- YBa2Cu3O7 (film, zero resistance, 300 nm c-axis film on YSZ-buffered Si): superconducting temperature (measured) 87 K
- RbHgC8 (stage 2): superconducting temperature (measured) 1.5 K